Laboratory data

compound	electron mobility (lab-measured) [cm²/(V s)]
ZnO (film, 5.6e+19 carriers per cm³, Ga-doped 6.8 at%, epitaxial, 90 nm thick, Hall, 4.2 K)	18
Bi2Te3 (film, 6.5e+19 carriers per cm³, n-type, in film plane, mixed (00l) + (110) orientation, 298 K)	74
GaAs (4.8e+07 carriers per cm³, undoped semi-insulating LEC, Hall)	6866
Si (in high-purity p-type, drift, 300 K)	1350
GaAs (film, 1.4e+13 carriers per cm³, undoped n-type epitaxial layer, 5 kG, Hall, 300 K)	9000
CdTe (approximate)	1000
PbS (high purity, 300 K)	575
InAs (film, high-purity VPE film about 20 um thick, Hall, 77 K)	180000
ZnO (film, 1.5e+19 carriers per cm³, n-type, Li-implanted at 50 keV, annealed at 650 C, Hall, 298 K)	21
CdGeP2 (1e+15 carriers per cm³, n-type, approximate value)	100
GaAs (undoped semi-insulating, approximate value)	7000
HgI2 (polycrystal, PVD layer, drift)	88
Cd0.18Hg0.82Te (film, 1.2e+15 carriers per cm³, n-type, as-grown by MBE at 180 C, Hall, 77 K)	185000
MnO (Hall, 1273 K)	11.3
ZnO (film, 3e+16 carriers per cm³, n-type, RF sputtered on glass, grain-boundary limited, 298 K)	2
CdS (P63mc, wurtzite, 300 K)	350
InP (pulled, est. impurities 1e17 cm-3, 77 K)	5000
In0.53Ga0.47As (film, 1.5e+17 carriers per cm³, undoped n-type LPE layer, Hall, 300 K)	3413
Al0.75Ga0.25N (film, 9.5e+18 carriers per cm³, n-type, Si-doped)	21.1
Bi2Te3 (maximum reported value, 298 K)	1140
SnO2 (film, 5e+20 carriers per cm³, F-doped, spray pyrolysis, carrier density approximate)	23
SiC (P63mc, 4H, low doping, below 1e15 cm-3)	1140
Bi2Se1.5Te1.5 (1.2e+19 carriers per cm³, zone-melted bulk, 298 K)	230
SiC (P63mc, 1e+16 carriers per cm³, 6H, carriers is donor doping density, along c)	60
GaN (film, n-type, implanted with 1e15 cm-2 Be, annealed at 1100 C in N2, Hall, 298 K)	98
Se (amorphous, film, drift, 298 K)	0.007
GaAs (1e+17 carriers per cm³, n-type, donor density 1e17 cm-3)	4000
AgInSe2 (approximate, 298 K)	200
AgInSe2 (n-type)	750
ZnO (1e+17 carriers per cm³, n-type, undoped, as-grown from gas phase, 298 K)	205
Si (few impurities, approximate, 298 K)	1400
ZnP2 (β, monoclinic)	3.5